[experimental] Al2O3 (ceramic, at 1.763e+06 nm, at 170 GHz, 99.7 grade): refractive index = 3.1
[experimental] NaAl3(PO4)2(OH)4(H2O)2 (at 589 nm, wardite): refractive index = 1.6
[experimental] GaN (at 1240 nm, hexagonal, at 1 eV): refractive index = 2.3
[experimental] Al2O3 (at 435.8 nm, ruby, ruby, 0.05 wt% Cr, in the basal plane, 295 K): refractive index = 1.8
[experimental] TiO2 (P42/mnm, powder, rutile, pigment, average index): refractive index = 2.8
[experimental] Be2AsO4(OH)(H2O)4 (at 589 nm, bearsite, monoclinic crystal): refractive index = 1.5
[experimental] ZnSe (at 1400 nm, CVD material, 298 K): refractive index = 2.5
[experimental] Mg2SiO4 (at 589 nm, forsterite, anisotropic crystal): refractive index = 1.6
[experimental] AlN (at 300 nm, along c, 300 K): refractive index = 2.4
[experimental] CsI: refractive index = 1.7
[experimental] CdGeAs2 (I-42d, at 10000 nm, chalcopyrite, along c): refractive index = 3.6
[experimental] Ba0.7Sr0.3TiO3 (film, at 400 nm, on MgO-buffered Si): refractive index = 2.2
[experimental] Ag3SbS3 (at 671 nm, pyrargyrite, Li light, in the basal plane): refractive index = 3.1
[experimental] Na2HAsO4(H2O)7 (at 671 nm, Li light, greatest principal value): refractive index = 1.5
[experimental] BN (P63/mmc, hexagonal (graphite-like), infrared, 300 K): refractive index = 1.8
[experimental] ZrSiO4 (I41/amd, at 589 nm, zircon, average over directions): refractive index = 1.9